Q: What Debye temperature has been measured for C (Fd-3m, diamond, from heat capacity near half the Debye temperature, calorimetric)?
A: 2050 K.

Task: give the experimental result for Mg (chosen to fit specific heat at 100-300 K, calorimetric, 100 to 300 K).
Answer: Debye temperature 320 K

Task: give the experimental result for CsBr (Pm-3m, CsCl type, Hill average of single-crystal constants, elastic, 286 K).
Answer: Debye temperature 137.2 K

Task: give the experimental result for Ge (powder, from heat capacity below 4 K, calorimetric).
Answer: Debye temperature 364 K